Reported measurements

## Cs(B2P2O8(OH)) (monoclinic)
Lab-measured results
unit cell: a = 6.827 Å, b = 12.368 Å, c = 9.006 Å